{"formula": "TiN (Fm-3m, rock-salt (B1), 293 K)", "source": "lab-measured", "unit cell": "a = 4.24 Å"}
{"formula": "GdMnO2.95 (orthorhombic perovskite, quenched from 1200 C)", "source": "lab-measured", "unit cell": "a = 5.316 Å, b = 5.856 Å, c = 7.434 Å"}
{"formula": "SeBr4 (P31c, trigonal)", "source": "lab-measured", "unit cell": "a = 10.2 Å, c = 30.351 Å"}
{"formula": "Na2O (antifluorite)", "source": "lab-measured", "unit cell": "a = 5.561 Å"}
{"formula": "PbI2 (2H)", "source": "lab-measured", "unit cell": "a = 4.557 Å, c = 6.979 Å"}
{"formula": "PdSe2 (orthorhombic)", "source": "lab-measured", "unit cell": "a = 5.866 Å, b = 7.691 Å"}
{"formula": "Pb4.32Sb3.68S8.68Cl2.32 (orthorhombic)", "source": "lab-measured", "unit cell": "a = 15.04 Å, b = 15.51 Å, c = 4.09 Å"}
{"formula": "Pb(Zn0.0667Nb0.1333Zr0.4Ti0.4)O3 (ceramic, tetragonal perovskite, 0.3 mol% Fe doped, coexisting rhombohedral phase)", "source": "lab-measured", "unit cell": "a = 4.066 Å, c = 4.096 Å"}